Laboratory data

Researchers measured Ta0.35Nb0.35Zr0.15Ti0.15 (bcc) and found that its superconducting temperature is 8 K.
When TbMo6Se8 (Chevrel (PbMo6S8 type)) is measured, the superconducting temperature is 5.7 K.
When Pb3Y (Pm-3m, L1_2) is measured, the superconducting temperature is 4.7 K.
Researchers measured Ca0.89Na0.11FFeAs (P4/nmm) and found that its superconducting temperature is 34 K.